Reported measurements

formula & method & core-level binding energy [eV] \\
\hline
TiO2 (Ti 2p1/2, nanorods, for Ti) & experiment & 464.3 \\
Cu (2p3/2, for Cu) & experiment & 932.5 \\
CsPbBr3 (film, cubic perovskite, 3d3/2, for Br) & experiment & 69.5 \\
Sr (4p1/2, for Sr) & experiment & 21.4 \\
PrFeO3 (powder, cubic perovskite, 1s, lattice oxygen, for O) & experiment & 528.9 \\
NaAlSi3O8 (albite, 2p, for Al) & experiment & 74.34 \\
HfO2 (4f7/2, for Hf) & experiment & 17 \\
Ca (3p1/2, relative to Fermi level, for Ca) & experiment & 25.4 \\
CsPbBr3 (Pnma, orthorhombic perovskite, 3d3/2, for Cs) & experiment & 737.5 \\
Na2Fe(NO)(CN)5 (1s, nitrosyl nitrogen, for N) & experiment & 403.3 \\
Nd(OH)3 (1s, in surface oxide layer on MgNd alloy, for O) & experiment & 532 \\
CoAl2O4 (Co 2p3/2, for Co) & experiment & 780.8 \\